Experimental results

compound & method & zone-centre TO phonon [cm⁻¹] \\
\hline
Si (TO and LO degenerate at zone centre) & experiment & 517 \\
Al0.24Ga0.76N (film, E1, GaN-like, in the basal plane) & experiment & 575.8 \\
SrO & experiment & 231 \\
Mg2Sn (Fm-3m, fluorite, infrared-active F1u mode) & experiment & 187 \\
KCl0.47Br0.53 & experiment & 128 \\
InSb & experiment & 179.2 \\
GaN (P63mc, wurtzite, E1, in the basal plane, 298 K) & experiment & 560 \\
Ge (diamond, 300 K) & experiment & 298 \\